Reported measurements

Task: give the experimental result for MnO (above Neel temperature + 20 K).
Answer: elastic constant C44 68 GPa

Q: What elastic constant C44 has been measured for FeS2 (Pa-3, pyrite, 298 K)?
A: 109.4 GPa.

Task: give the experimental result for Dy (P63/mmc, hcp, 298 K).
Answer: elastic constant C44 24.3 GPa

Task: give the experimental result for CaF2.
Answer: elastic constant C44 35.9 GPa